Values from experiment

Q: What magnetic order has been measured for Sr2WMnO6 (double perovskite, type II)?
A: antiferromagnetic.

Task: give the experimental result for Ce (along c axis).
Answer: magnetic order antiferromagnetic

Q: What magnetic order has been measured for Fe2CrAl (Fm-3m, L21)?
A: ferromagnetic.

Q: What magnetic order has been measured for LaMn3Cr4O12 (AA'3B4O12 ordered perovskite)?
A: antiferromagnetic.